IrZn₂ is metallic, so its band gap is 0 eV.

Take the band gap of Cu₂ZnSnSe₄ to be about 1.0 eV.